{"formula": "BeBr2(NH3)6 (298.15 K)", "source": "lab-measured", "formation enthalpy [kJ/mol]": -1148.1}
{"formula": "HgS (red form, 298 K)", "source": "lab-measured", "formation enthalpy [kJ/mol]": -58.2}
{"formula": "NaClO3 (298 K)", "source": "lab-measured", "formation enthalpy [kJ/mol]": -350}
{"formula": "HgCl (calomel, 298.15 K)", "source": "lab-measured", "formation enthalpy [kJ/mol]": -132.5}
{"formula": "P3N5 (298.15 K)", "source": "lab-measured", "formation enthalpy [kJ/mol]": -317}
{"formula": "SiO2 (amorphous, glass, 298 K)", "source": "lab-measured", "formation enthalpy [kJ/mol]": -900.7}
{"formula": "HgS (black, 298 K)", "source": "lab-measured", "formation enthalpy [kJ/mol]": -54.4}
{"formula": "Ra(IO3)2 (298 K)", "source": "lab-measured", "formation enthalpy [kJ/mol]": -1026.8}